[lab-measured] GaSb (cubic, 300 K): hole mobility = 850 cm²/(V s)
[lab-measured] In0.52Al0.48As (p-type, acceptor density 1e17 cm-3, 300 K): hole mobility = 180 cm²/(V s)
[lab-measured] Mg2Si (4e+17 carriers per cm³, p-type, Hall, 298 K): hole mobility = 56 cm²/(V s)
[lab-measured] C (film, diamond, CVD diamond, 293 K): hole mobility = 1200 cm²/(V s)